Values from experiment

Task: give the experimental result for GaAs (out-diffusion from Cr-doped semi-insulating substrate, capless anneal, for Cr).
Answer: activation energy of diffusion 3.4 eV

Q: What activation energy of diffusion has been measured for KCl (saturation diffusion coefficient, for Pb, 548 to 738 K)?
A: 1.1 eV.

Q: What activation energy of diffusion has been measured for Zr2NiH2 (from hydrogen jump rate, for H)?
A: 0.15 eV.

Task: give the experimental result for Si (low dopant concentration, below 1e18 cm-3, for In).
Answer: activation energy of diffusion 3.6 eV

Task: give the experimental result for MgO (Fm-3m, rocksalt, doped with 800 ppm Sc, for Cr).
Answer: activation energy of diffusion 3 eV

Task: give the experimental result for Ge (for Te, 1023 to 1173 K).
Answer: activation energy of diffusion 2.4 eV

Q: What activation energy of diffusion has been measured for Zr (α, for N, 1623 to 1973 K)?
A: 2.5 eV.

Task: give the experimental result for Au (Fm-3m, fcc, for Au).
Answer: activation energy of diffusion 1.8 eV

Q: What activation energy of diffusion has been measured for Pd (alpha-phase, 2% hydrogen, for H, 570 to 700 K)?
A: 0.16 eV.

Task: give the experimental result for TaN (film, lattice diffusion, for Cu).
Answer: activation energy of diffusion 2.7 eV

Q: What activation energy of diffusion has been measured for Si (neutral-vacancy component only, for P)?
A: 3.7 eV.

Q: What activation energy of diffusion has been measured for GaAs (low Si concentration, Si3N4 cap, for Si)?
A: 3.5 eV.

Q: What activation energy of diffusion has been measured for Cd0.2Hg0.8Te (for Hg)?
A: 0.34 eV.

Task: give the experimental result for Ti (β, low-temperature term of two-exponential fit, for Ti, 1173 to 1813 K).
Answer: activation energy of diffusion 1.4 eV

Q: What activation energy of diffusion has been measured for Fe (bcc, mean of literature values, for Fe)?
A: 2.7 eV.

Q: What activation energy of diffusion has been measured for SiO2 (amorphous, film, ion implanted, O2, for As)?
A: 3.7 eV.